Experimental results

formula, source, bond length [Å]
"Hg2I2 (I4/mmm, for Hg-Hg)", experimental, 2.69
"NH4NO3 (Pmmn, IV, shorter of two N-O distances, for N-O)", experimental, 1.24
"PtS (sulfided Pt/Re catalyst on alumina, for Pt-S)", experimental, 2.31
"CoS2 (Pa-3, pyrite, for S-S)", experimental, 2.112
"K1.75Pt(CN)4(H2O)1.5 (P-1, shorter of two intrachain distances, for Pt-Pt, 298 K)", experimental, 2.961
"KNa2AuO2 (Pnnm, for K-O)", experimental, 2.85
Co (for Co-Co), experimental, 2.5
"Fe2SiO4 (Fd-3m, spinel, tetrahedral site, for Si-O)", experimental, 1.652
"XeF4 (P21/c, longer of two inequivalent Xe-F bonds, for Xe-F)", experimental, 1.939
"CeC2 (I4/mmm, CaC2 type, for Ce-C, 5 K)", experimental, 2.598
"ReCl3 (out-of-plane Cl, inter-cluster bridging, for Re-Cl)", experimental, 2.4
"ZnPb10F2(CrO4)6(SiO4)2 (hemihedrite, mean over each of three distinct CrO4 tetrahedra, for Cr-O)", experimental, 1.66